Values from experiment

compound, source, cohesive energy [kJ/mol]
"Cr (enthalpy of atomisation at 298 K, from standard state, 298 K)", experimental, 398
Rh (standard atomization enthalpy), experimental, 556
"AlF3 (enthalpy of atomisation at 298.15 K, 298 K)", experimental, 2067.5
"Co (atomization enthalpy at 25 C, 298 K)", experimental, 428.4
"Co (enthalpy of atomisation at 298 K, 298 K)", experimental, 426.7
"C (graphite, standard enthalpy of atomisation at 298 K, 298 K)", experimental, 716.68
Fe (enthalpy of formation of monatomic gas), experimental, 398
"Tl (atomisation enthalpy at 298.15 K, 298 K)", experimental, 182.2
Rb (enthalpy of atomization), experimental, 86
"Ru (standard atomisation enthalpy at 298 K, 298 K)", experimental, 651
Dy (standard enthalpy of atomisation), experimental, 298
Al (enthalpy of atomization), experimental, 324
"Mo (enthalpy of atomisation at 298 K, from standard state, 298 K)", experimental, 658.1
"Cd (enthalpy of atomisation at 298 K, 298 K)", experimental, 111
"Cu (standard enthalpy of atomisation at 298 K, 298 K)", experimental, 338.32
Tc (enthalpy of atomization), experimental, 661